Reported measurements

- GaAs (film, shallow acceptor, MBE grown, for Be): defect level above the valence band (measured) 29 meV
- ZnSe (acceptor, approximate value, for N): defect level above the valence band (measured) 92 meV